K2Sn2S5 exhibits a forbidden gap of approximately 2.36 eV.

The valence and conduction bands of Tl4Sn5S12 are separated by 1.51 eV.